According to lab measurements, U has a Young's modulus of 205.94 GPa.
According to lab measurements, Al2O3 (ceramic, highly dense) has a Young's modulus of 380 GPa.
In the laboratory, ZrB2 (ceramic) shows a Young's modulus of 450 GPa.
According to lab measurements, Al2O3 (ceramic, trigonal, polycrystal average computed from measured single-crystal data, 293 K) has a Young's modulus of 402 GPa.
According to lab measurements, Rh (fcc, sample of hardness 135 HB) has a Young's modulus of 380 GPa.
In the laboratory, Zr (483 K) shows a Young's modulus of 82 GPa.
According to lab measurements, Ag (annealed) has a Young's modulus of 80.5 GPa.
In the laboratory, SiC (ceramic, ceramic of density 3.10 g/cm3, not fully dense) shows a Young's modulus of 365 GPa.
According to lab measurements, C (film, diamond, polycrystalline HFCVD coating on W or SiC fibre cores) has a Young's modulus of 880 GPa.
According to lab measurements, Au (along [110]) has a Young's modulus of 82 GPa.
In the laboratory, Al2O3 (fibre, typical value) shows a Young's modulus of 380 GPa.
In the laboratory, Pd (fcc, 298 K) shows a Young's modulus of 123.6 GPa.